Values from experiment

Experiments find that Bi3Ru3O11 (Pn-3, Bi3GaSb2O11 type, directly measured, not X-ray density) has a density of 8.8 g/cm³. Experiment gives YAlO3 (perovskite, Ce-doped scintillator) a density of 5.4 g/cm³. Experiment gives Ag (Fm-3m, fcc) a density of 10.53 g/cm³. Experiment gives BaFe12O19 (M-type hexaferrite) a density of 5.28 g/cm³. Experiments find that SiO2 (amorphous, silica glass, true density) has a density of 2.2 g/cm³. Experiments find that W (1273 K) has a density of 19 g/cm³. Experiment gives Au0.85Ni0.15 (95 wt% Au, 5 wt% Ni contact alloy, average value, 293 K) a density of 18.3 g/cm³. Experiment gives Ge (amorphous, film, sputtered at 575 K substrate temperature, may contain microvoids) a density of 5.14 g/cm³. Experiment gives PrN a density of 7.49 g/cm³. Experiments find that Sn (Fd-3m, α, gray (A4)) has a density of 5.806 g/cm³. Experiments find that Cu3AsS4 (enargite, specific gravity of mineral) has a density of 4.4 g/cm³. Experiment gives Tl4Pt(CN)4CO3 (P4/mcc, tetragonal) a density of 6 g/cm³. Experiments find that CsEuSiS4 (orthorhombic, X-ray density) has a density of 3.856 g/cm³. Experiments find that As4S3 (dimorphite) has a density of 3.58 g/cm³. Experiment gives Ag3Sb (orthorhombic) a density of 9.74 g/cm³. Experiment gives Au0.941Cu0.059 (298 K) a density of 18.84 g/cm³. Experiments find that V2O3 (karelianite) has a density of 5.021 g/cm³. Experiment gives MgI2(H2O)8 (orthorhombic) a density of 2.098 g/cm³. Experiment gives K2Ca2Mg(SO4)4(H2O)2 (polyhalite) a density of 2.77 g/cm³. Experiment gives La2(SO4)3 (sample not very pure, 296 K) a density of 3.829 g/cm³. Experiment gives KSbF3Cl (Pbca) a density of 3.5 g/cm³. Experiments find that SiC (ceramic, sintered) has a density of 3.18 g/cm³. Experiment gives Be (filament) a density of 1.855 g/cm³. Experiments find that Sr(Zn0.33Ta0.67)O3 (perovskite-type) has a density of 7.18 g/cm³.